Measured properties

MoB2 (hexagonal, theoretical density from lattice) was studied experimentally, and its density equals 7.99 g/cm³.